[experimental] SiO2 (low quartz, 298.15 K): standard entropy = 41.463 J/(mol K)
[experimental] K2ReCl6 (298 K): standard entropy = 371.71 J/(mol K)
[experimental] CuAl2O4 (298 K): standard entropy = 111.3 J/(mol K)
[experimental] Tm2O3 (298 K): standard entropy = 139.8 J/(mol K)
[experimental] CuCN: standard entropy = 85 J/(mol K)
[experimental] K4Fe(CN)6(H2O)3 (298 K): standard entropy = 593.7 J/(mol K)
[experimental] Ni (Fm-3m, fcc, 298 K): standard entropy = 29.87 J/(mol K)
[experimental] BiCl3 (298 K): standard entropy = 176.98 J/(mol K)
[experimental] Ca3Al2O6 (298 K): standard entropy = 205 J/(mol K)
[experimental] MgAl2O4 (298 K): standard entropy = 80.6 J/(mol K)
[experimental] TlCl (298 K): standard entropy = 111.3 J/(mol K)
[experimental] NaAlCO3(OH)2 (dawsonite, 298.15 K): standard entropy = 132 J/(mol K)
[experimental] La(OH)3: standard entropy = 117.8 J/(mol K)
[experimental] KAlSi1.81O5.62(H2O)1.69 (merlinoite, 298.15 K): standard entropy = 304.3 J/(mol K)
[experimental] Mg7Si8O22(OH)2 (cummingtonite, 298 K): standard entropy = 542 J/(mol K)
[experimental] CaAl2SiO6 (Ca-Tschermak, calorimetric value, 298 K): standard entropy = 135.3 J/(mol K)